formula	unit cell (measured)
Al2SiO5 (sillimanite)	a = 7.48 Å, b = 7.67 Å, c = 5.77 Å
Na10Zn5Sn5S20(H2O)34 (triclinic, 203 K)	a = 14.85 Å, b = 14.88 Å, c = 17.51 Å
CuAs2O4 (P42/mbc, trippkeite)	a = 8.55 Å
Na2Ge2S5 (orthorhombic)	c = 10.46 Å
CdSe (F-43m, sphalerite)	a = 6.08 Å
CoGe1.452Se1.379 (cubic)	a = 8.31 Å
BaFe12O19 (film, phase in composite film on Si (100))	a = 5.88 Å, c = 23.46 Å
Ni2P4O12 (Cu2P4O12 type cyclotetraphosphate)	a = 11.65 Å, b = 8.24 Å, c = 9.86 Å
NdVO3 (orthorhombic)	a = 5.44 Å, b = 5.59 Å, c = 7.73 Å
FeP4 (monoclinic)	a = 4.62 Å, b = 13.68 Å, c = 7 Å
Al80Pd10Ru10 (decagonal quasicrystal, period along the tenfold axis)	c = 16 Å
Rh2CoSb (tetragonally distorted Heusler, axis of the distorted Heusler cell)	a = 5.71 Å
Rh2P (cubic)	a = 5.51 Å
ZrSiO4 (I41/amd, zircon)	a = 6.58 Å, c = 5.93 Å
InSb (F-43m, zincblende)	a = 6.46 Å
ThGe1.5 (orthorhombic, distorted AlB2 type)	a = 6.99 Å, b = 8.43 Å, c = 8.14 Å
MnO (cF8)	a = 4.45 Å
Li2Mn2O4 (I41/amd, powder, tetragonal)	a = 5.65 Å, c = 9.33 Å
CdSe (P63mc, wurtzite, 300 K)	a = 4.3 Å, c = 7.01 Å
Ni50Mn25Ga24Fe1 (Fm-3m, L21 austenite, as-prepared microwire, 298 K)	a = 5.83 Å
Ti4AlN3 (P63/mmc)	a = 2.99 Å, c = 23.37 Å
LiAlSi4O10 (petalite)	a = 11.76 Å, b = 5.14 Å, c = 7.62 Å
U (α, 298.15 K)	a = 2.86 Å, b = 5.88 Å, c = 4.96 Å
K2.4Ga2.4Si1.6Se8 (tetragonal)	a = 8.2 Å, c = 6.15 Å
AgHgSI (low-temperature modification, orthorhombic)	a = 10.16 Å, b = 4.65 Å, c = 9.85 Å
Mg2Al4Si5O18(H2O)0.5 (cordierite)	a = 17.08 Å, b = 9.73 Å, c = 9.36 Å
Rb2Sn4S9 (orthorhombic)	a = 11.89 Å, b = 11.89 Å, c = 25.91 Å
ZnIn2S4 (polytype VIc)	c = 74.04 Å
CsH2PO4 (monoclinic, 298 K)	a = 7.9 Å, b = 6.39 Å, c = 4.87 Å
SrMo6Se8 (R-3, rhombohedral, hexagonal axes)	a = 9.51 Å, c = 12.07 Å
Th8Al4H8 (I4/mcm, 83 K)	a = 7.71 Å, c = 6.18 Å
Pb(Fe2Cu)(SO4)2(OH)6 (beaverite-(Cu), natural mineral, doubled c cell)	a = 7.23 Å, c = 34.41 Å